In the laboratory, LiNbO3 (at 50000 nm, along c) shows a refractive index of 6.8.

In the laboratory, Na4Al3Si9O24Cl (at 589 nm, marialite, in the basal plane) shows a refractive index of 1.5.

According to lab measurements, As30Ge10S60 (amorphous, film, at 632.8 nm, after halogen lamp exposure) has a refractive index of 2.4.

According to lab measurements, BeSO4(H2O)4 (at 589 nm, in the basal plane) has a refractive index of 1.5.

According to lab measurements, CaZnSiO3(OH)2 (at 589 nm, clinohedrite, least principal value) has a refractive index of 1.7.

According to lab measurements, PbAl3(AsO4)(SO4)(OH)6 (at 589 nm, hidalgoite, mean index of massive material) has a refractive index of 1.7.

According to lab measurements, TiO2 (I41/amd, at 607 nm, anatase, along c, 298 K) has a refractive index of 2.5.

According to lab measurements, LiClO4(H2O)3 (at 589 nm, along c) has a refractive index of 1.4.

According to lab measurements, InAs (long-wavelength limit, below absorption edge) has a refractive index of 3.4.

According to lab measurements, NH4HCO3 (Pccn, at 589 nm, orthorhombic, greatest principal value) has a refractive index of 1.6.

In the laboratory, LiTaO3 (at 500 nm, in the basal plane) shows a refractive index of 2.2.

According to lab measurements, MnS (P63mc, at 589 nm, wurtzite, mean over directions) has a refractive index of 2.5.

According to lab measurements, Na (at 435 nm) has a refractive index of 0.058.

In the laboratory, KCo(NH3)2(NO2)4 (at 589 nm, greatest principal value) shows a refractive index of 1.8.

According to lab measurements, YAlO3 (at 1064 nm, Nd-doped laser crystal, along b) has a refractive index of 1.9.

In the laboratory, TiO2 (P42/mnm, at 589 nm, rutile, synthetic, Verneuil-grown, in the basal plane) shows a refractive index of 2.6.